{"formula": "(NH4)2SO3 (298 K)", "source": "measured", "formation enthalpy [kcal/mol]": -211.6}
{"formula": "PtS2 (298 K)", "source": "measured", "formation enthalpy [kcal/mol]": -26.64}
{"formula": "CuFeS2 (298 K)", "source": "measured", "formation enthalpy [kcal/mol]": -45.5}
{"formula": "PtS (298 K)", "source": "measured", "formation enthalpy [kcal/mol]": -18}
{"formula": "ErH2 (298 K)", "source": "measured", "formation enthalpy [kcal/mol]": -49}
{"formula": "Th(SO4)2(H2O)4 (298 K)", "source": "measured", "formation enthalpy [kcal/mol]": -882.7}
{"formula": "Fe3Si (298 K)", "source": "measured", "formation enthalpy [kcal/mol]": -18.3}
{"formula": "P4O10 (hexagonal, 298 K)", "source": "measured", "formation enthalpy [kcal/mol]": -702.7}
{"formula": "VCl2 (298 K)", "source": "measured", "formation enthalpy [kcal/mol]": -108}
{"formula": "PtHg4", "source": "measured", "formation enthalpy [kcal/mol]": -9.1}
{"formula": "Ag2CO3 (298 K)", "source": "measured", "formation enthalpy [kcal/mol]": -120.8}
{"formula": "In5S6 (298 K)", "source": "measured", "formation enthalpy [kcal/mol]": -185}
{"formula": "NaHS(H2O)2 (298 K)", "source": "measured", "formation enthalpy [kcal/mol]": -199.27}
{"formula": "Na2Al2Si2O8 (crystalline, not glass, 298 K)", "source": "measured", "formation enthalpy [kcal/mol]": -1006.2}
{"formula": "FeO (nominal FeO)", "source": "measured", "formation enthalpy [kcal/mol]": -63.7}
{"formula": "BaCO3 (witherite, 298 K)", "source": "measured", "formation enthalpy [kcal/mol]": -297.5}
{"formula": "UBi (298 K)", "source": "measured", "formation enthalpy [kcal/mol]": -17.6}
{"formula": "Cr2N (298 K)", "source": "measured", "formation enthalpy [kcal/mol]": -25.2}
{"formula": "Fe2P (298 K)", "source": "measured", "formation enthalpy [kcal/mol]": -39}
{"formula": "SnBr2 (298 K)", "source": "measured", "formation enthalpy [kcal/mol]": -62.14}
{"formula": "La2O3 (hexagonal, 298 K)", "source": "measured", "formation enthalpy [kcal/mol]": -428.6}
{"formula": "CaTe", "source": "measured", "formation enthalpy [kcal/mol]": -63}
{"formula": "Ti3O5 (α, 298 K)", "source": "measured", "formation enthalpy [kcal/mol]": -587.65}
{"formula": "SrCO3 (298 K)", "source": "measured", "formation enthalpy [kcal/mol]": -290}